PbTaSe2 is a metallic conductor, and has no forbidden gap. What is the forbidden gap of Pb3Sb8S15? It is about 1.6 eV.